Reported measurements

According to lab measurements, In (atomisation enthalpy at 298 K from standard-state element, 298 K) has a cohesive energy of 243 kJ/mol.